Measured properties

composition & method & electron mass [m_e] \\
\hline
InAs (Gamma valley) & experiment & 0.026 \\
Ga0.95In0.05N0.019As0.981 (film, 4e+19 carriers per cm³, n-type, at Fermi level, 298 K) & experiment & 0.38 \\
InSb (density-of-states) & experiment & 0.013 \\
PbSe (Fm-3m, rock-salt, density-of-states, 300 K) & experiment & 0.06 \\
GaSb (average weighted mass) & experiment & 0.042 \\
SnO2 (average over directions) & experiment & 0.25 \\
SiC (4H, transverse) & experiment & 0.42 \\
SiC (3C, transverse, 300 K) & experiment & 0.25 \\
AgI (weighted average over directions) & experiment & 0.53 \\
Ge (Fd-3m, diamond, transverse, 1.3 to 4.2 K) & experiment & 0.08 \\
PbTe (transverse) & experiment & 0.024 \\
GaAs (used for Richardson constant) & experiment & 0.068 \\